Measured properties

Measurements on AlSb (density-of-states, X minima, including all 3 valleys) yield an electron mass of 0.84 m_e.

Measurements on PbTe (Fm-3m, rock-salt, transverse) yield an electron mass of 0.021 m_e.

By experiment, one obtains for ZnO (P63mc, wurtzite) an electron mass of 0.24 m_e.

Measurements on InAs0.85P0.15 (polycrystal, n-type, 300 K) yield an electron mass of 0.04 m_e.